UN1.674 (α, 298 K) was studied experimentally, and its formation enthalpy equals -390.8 kJ/mol. K2Cr2O7 (α, 298 K) was studied experimentally, and its formation enthalpy equals -2033 kJ/mol. As measured, Na2WO4 is found to have a formation enthalpy of -1543.9 kJ/mol. ZrO2 (nonstoichiometric compound, 298 K) was studied experimentally, and its formation enthalpy equals -1086 kJ/mol. Ta2C (P-3m1, hexagonal, 298 K) was studied experimentally, and its formation enthalpy equals -213.4 kJ/mol. BaTiO3 (298 K) was studied experimentally, and its formation enthalpy equals -1659.8 kJ/mol. ZrBr4 (cubic) was studied experimentally, and its formation enthalpy equals -760 kJ/mol. PuC0.8 (cubic, 298 K) was studied experimentally, and its formation enthalpy equals -45.5 kJ/mol. Pt(NH3)3Cl(ClO4) (298 K) was studied experimentally, and its formation enthalpy equals -577.4 kJ/mol. SnO (298 K) was studied experimentally, and its formation enthalpy equals -281 kJ/mol. Cu2O (cubic, 298 K) was studied experimentally, and its formation enthalpy equals -166.7 kJ/mol. As measured, CuSO4(H2O) (298 K) is found to have a formation enthalpy of -1083 kJ/mol. As measured, P (red, relative to yellow (white) phosphorus, 298 K) is found to have a formation enthalpy of -18.4 kJ/mol. RhSi was studied experimentally, and its formation enthalpy equals -122.17 kJ/mol. B2O3 (298 K) was studied experimentally, and its formation enthalpy equals -1270.4 kJ/mol. (NH4)2HPO4 was studied experimentally, and its formation enthalpy equals -1572 kJ/mol.